Experiments find that Nd2(SO4)3(H2O)8 has a monoclinic angle β of 102 °.
Experiment gives Cd4SiSe6 (monoclinic) a monoclinic angle β of 110 °.
Experiments find that Na2Cr2O7(H2O)2 has a monoclinic angle β of 95 °.
Experiments find that Nd2P6O18(H2O)12 has a monoclinic angle β of 97 °.
Experiments find that Ba3NaSi2B7O16(OH)4 (garrelsite) has a monoclinic angle β of 114 °.
Experiments find that XeN(SO2F)2Sb3F16 has a monoclinic angle β of 109 °.
Experiments find that Ag2ZnSiS4 (monoclinic) has a monoclinic angle β of 90 °.
Experiment gives Mo2.065S3 (average subcell) a monoclinic angle β of 102 °.
Experiment gives KSb5S8 (Pn setting) a monoclinic angle β of 92 °.
Experiment gives Pb2Cu(AsO4)(MoO4)(OH) (molybdofornacite) a monoclinic angle β of 109 °.
Experiments find that Y3Ni19B10 (298 K) has a monoclinic angle β of 91 °.
Experiment gives VO(HPO4)(H2O)2 (α) a monoclinic angle β of 95 °.
Experiments find that Na9La(Ge2Se6)2 (monoclinic, 173 K) has a monoclinic angle β of 107 °.
Experiment gives Pb2Sb2S5 (monoclinic) a monoclinic angle β of 114 °.
Experiments find that KSn2F5 (monoclinic) has a monoclinic angle β of 90 °.
Experiment gives Ca5(SiO4)2(OH)2 (calciochondrodite) a monoclinic angle β of 108 °.